Experimental results

[measured] CaF2 (Fm-3m, at 656.3 nm, fluorite, 291 K): refractive index = 1.4325